{"formula": "Ca3Er2Sn3S12 (hexagonal, calculated from lattice parameters)", "source": "measured", "density [g/cm³]": 4.51}
{"formula": "Na2B5O8(OH)(H2O) (P21/c, biringuccite, measured specific gravity)", "source": "measured", "density [g/cm³]": 2.3}
{"formula": "Dy2S3 (γ)", "source": "measured", "density [g/cm³]": 6.48}
{"formula": "Ca5Si2O7(CO3)2 (P21/c, tilleyite, measured specific gravity)", "source": "measured", "density [g/cm³]": 2.84}